Values from experiment

Experiment gives Hg (solid, fit to specific heat at temperatures near the Debye temperature, calorimetric) a Debye temperature of 100 K.